{"formula": "MgCO3(H2O)3 (P21/c, at 589 nm, nesquehonite, middle principal value)", "source": "experimental", "refractive index": 1.503}
{"formula": "Na2ZrSi4O11 (C2/c, at 589 nm, vlasovite, greatest principal value)", "source": "experimental", "refractive index": 1.628}
{"formula": "IrCl3(NH3)4(H2O) (at 589 nm, in the basal plane)", "source": "experimental", "refractive index": 1.6576}
{"formula": "Ge (approximate, over main infrared transmission range)", "source": "experimental", "refractive index": 4}
{"formula": "Mg3.5Al9Si1.5O20 (P21/c, at 589 nm, sapphirine, natural crystal, about 4% of Mg replaced by Fe, greatest principal value)", "source": "experimental", "refractive index": 1.7112}
{"formula": "Al (film, at 400 nm, evaporated mirror coating)", "source": "experimental", "refractive index": 0.4}
{"formula": "P2O5 (at 589 nm, orthorhombic, least principal value)", "source": "experimental", "refractive index": 1.545}
{"formula": "MoS2 (monolayer, at 450 nm)", "source": "experimental", "refractive index": 6.5}
{"formula": "Ba5.3Na0.7Nb8.7Ti1.3O30 (in the basal plane, 298 K)", "source": "experimental", "refractive index": 2.3275}
{"formula": "Mn(OH)2 (at 589 nm, pyrochroite)", "source": "experimental", "refractive index": 1.724}
{"formula": "KF (at 2000 nm, cubic, 298 K)", "source": "experimental", "refractive index": 1.355}
{"formula": "CaMg0.247Fe0.706Mn0.046(CO3)2 (at 589 nm, ankerite, along c)", "source": "experimental", "refractive index": 1.536}
{"formula": "NaBeCaSi2O6F (at 589 nm, leucophane, middle principal value)", "source": "experimental", "refractive index": 1.591}
{"formula": "Mg(NO3)2(H2O)6 (at 589 nm, middle principal value)", "source": "experimental", "refractive index": 1.506}
{"formula": "HIO3 (at 532 nm, least principal value, 293 K)", "source": "experimental", "refractive index": 1.855}
{"formula": "Al2O3 (film, nominal value)", "source": "experimental", "refractive index": 1.62}
{"formula": "ZrSiO4 (I41/amd, at 589 nm, zircon, natural crystal, minor impurities, along c)", "source": "experimental", "refractive index": 2.008}
{"formula": "Na0.825Ca0.172K0.003Al1.172Si2.828O8 (at 589 nm, oligoclase, natural, least principal value)", "source": "experimental", "refractive index": 1.5351}
{"formula": "CaLiAl3BeSi2O10(OH)2 (at 589 nm, bityite, least principal value)", "source": "experimental", "refractive index": 1.643}
{"formula": "ZnSe (film, at 632.8 nm, thermally evaporated)", "source": "experimental", "refractive index": 2.47}
{"formula": "Pb5(PO4)3Cl (at 589 nm, along c)", "source": "experimental", "refractive index": 2.048}
{"formula": "AlN (P63mc, film, at 532 nm, wurtzite, ALD polycrystalline film on sapphire)", "source": "experimental", "refractive index": 1.941}
{"formula": "C (Fd-3m, film, at 4000 nm, diamond)", "source": "experimental", "refractive index": 2.38}
{"formula": "MgO (at 589 nm, periclase)", "source": "experimental", "refractive index": 1.734}
{"formula": "Li2BeSiO4 (at 589 nm, least principal value)", "source": "experimental", "refractive index": 1.622}
{"formula": "Ba2Al4(CO3)4(OH)8(H2O)3 (Pnma, at 589 nm, dresserite, greatest principal value)", "source": "experimental", "refractive index": 1.601}
{"formula": "Na2SO4 (at 589 nm, orthorhombic, least principal value, 298 K)", "source": "experimental", "refractive index": 1.471}
{"formula": "SiC (at 589 nm, in the basal plane)", "source": "experimental", "refractive index": 2.647}
{"formula": "Na6Ca2Al6Si6O24(SO4)2 (at 589 nm, hauyne)", "source": "experimental", "refractive index": 1.502}
{"formula": "LiNb0.03Ta0.97O3 (at 1060 nm, in the basal plane, 293 K)", "source": "experimental", "refractive index": 2.1385}
{"formula": "Ni(ClO4)2(H2O)6 (at 589 nm, least principal value)", "source": "experimental", "refractive index": 1.498}
{"formula": "CaHPO4 (P-1, at 589 nm, monetite, greatest principal value)", "source": "experimental", "refractive index": 1.631}